Reported measurements

| composition | isomer shift [mm/s], measured |
|---|---|
| Na3H2IO6 (127I, relative to I-, for I) | 1.19 |
| Fe2F5(H2O)7 (Fe2+ in Fe(OH2)6 octahedra, relative to metallic iron at RT, for Fe, 76 K) | 1.333 |